By experiment, one obtains for C (graphite, pyrolytic graphite, along c, 300 K) a thermal conductivity of 5.7 W/(m K).

By experiment, one obtains for Tb (298 K) a thermal conductivity of 11.1 W/(m K).

Measurements on Mg (hcp, 293 K) yield a thermal conductivity of 154.84 W/(m K).

By experiment, one obtains for BaSO4 (barite, along a, 298 K) a thermal conductivity of 1.64 W/(m K).

Measurements on V (80 K) yield a thermal conductivity of 39 W/(m K).

By experiment, one obtains for LiSrAlF6 (colquiriite, Cr3+ doped laser material, along a, 298 K) a thermal conductivity of 3 W/(m K).

By experiment, one obtains for SrZrO3 (dense, 1273 K) a thermal conductivity of 2.3 W/(m K).

Measurements on Co0.12Ir0.88Sb3 (skutterudite, approximate, total, nearly temperature independent, 500 K) yield a thermal conductivity of 3 W/(m K).

By experiment, one obtains for U4O9 (ceramic, sintered, 7.5% porosity, 150 K) a thermal conductivity of 1.34 W/(m K).

By experiment, one obtains for Pd (293 K) a thermal conductivity of 71.2 W/(m K).

Measurements on SiC (sample density 3146 kg/m3, 300 K) yield a thermal conductivity of 270 W/(m K).

Measurements on C (Fd-3m, film, diamond, polycrystalline, microwave plasma CVD, 120 um thick) yield a thermal conductivity of 1200 W/(m K).

Measurements on Si3N4 (ceramic, 773 K) yield a thermal conductivity of 17.6 W/(m K).

By experiment, one obtains for CaSO4 (anhydrite, at Earth-surface temperature) a thermal conductivity of 6.3 W/(m K).

Measurements on ZnS (grade ZnS(s)) yield a thermal conductivity of 17 W/(m K).

By experiment, one obtains for Au (smoothed by polynomial fit in temperature, 200 K) a thermal conductivity of 323.5 W/(m K).